Reported measurements

By experiment, one obtains for FeCl3 (298 K) a formation enthalpy of -391.2 kJ/mol. By experiment, one obtains for AgBr (cubic, 298 K) a formation enthalpy of -100.7 kJ/mol. Measurements on Mg2Si (Fm-3m, cubic) yield a formation enthalpy of -63.59 kJ/mol. Measurements on Co9Se8 (298.15 K) yield a formation enthalpy of -617.6 kJ/mol.